Reported measurements

| compound | thermal conductivity [W/(cm K)], measured |
|---|---|
| (Al2O3)1.74(GeO2) (ceramic, germanium mullite, 1073 K) | 0.019 |
| SiC (semi-insulating substrate) | 4 |
| Na (Im-3m, bcc, 298 K) | 1.42 |
| NaCl (rock salt, 83.2 K) | 0.266 |
| SiC (P63mc, 4H, lightly doped, 300 K) | 3.7 |
| Ni (500 K) | 0.72 |
| Ge (high purity, 300 K) | 0.6 |
| In (400 K) | 0.79 |